Reported measurements

Experiments find that Y5Si4 has a density of 4.51 g/cm³.

Experiments find that TeO3 (β) has a density of 6.02 g/cm³.

Experiments find that Mn3Al2(SiO4)3 (Ia-3d, spessartine (garnet), calculated from unit cell, given as specific gravity) has a density of 4.197 g/cm³.

Experiment gives AgCuSe (eucairite, orthorhombic, X-ray density, 298 K) a density of 7.887 g/cm³.

Experiments find that BGe0.3Mo1.7 (Fddd, Mg2Cu type) has a density of 9.32 g/cm³.

Experiment gives ZrO2 (P21/c, monoclinic) a density of 5.68 g/cm³.

Experiment gives PbBr2 (298 K) a density of 6.69 g/cm³.

Experiment gives KCoF3 (Pm-3m, cubic perovskite, 298 K) a density of 3.821 g/cm³.

Experiment gives Al2SiO5 (kyanite, specific gravity of mineral) a density of 3.6 g/cm³.

Experiment gives InSb a density of 5.82 g/cm³.

Experiment gives NaLiAl2(Al2Si2O10)(OH)2 (C2/c, ephesite-2M1) a density of 2.97 g/cm³.

Experiment gives Ba(AlO(OH)2)2 (Pbca, α, X-ray density) a density of 3.356 g/cm³.

Experiments find that CeAl3(PO4)2(OH)6 (florencite, natural mineral, South West Africa) has a density of 3.695 g/cm³.

Experiments find that Fe0.95O (wüstite) has a density of 5.728 g/cm³.

Experiment gives BeO (bromellite) a density of 3 g/cm³.

Experiments find that Lu2(SO4)3(H2O)8 has a density of 3.333 g/cm³.

Experiment gives PCl5 (293 K) a density of 2.119 g/cm³.

Experiments find that MnO (300 K) has a density of 5.378 g/cm³.

Experiment gives Al (face-centered cubic) a density of 2.6989 g/cm³.

Experiments find that Na6Cu8Sn3Se13 (cubic, calculated from X-ray cell) has a density of 4.274 g/cm³.

Experiment gives KAlSi3O8 (adularia, printed as specific gravity) a density of 2.5 g/cm³.

Experiments find that Y1.34Gd0.60Eu0.06O3 (Eu site total includes Pr co-dopant) has a density of 5.9 g/cm³.

Experiments find that MgCO3 has a density of 2.95 g/cm³.

Experiment gives SnSO4 a density of 4.15 g/cm³.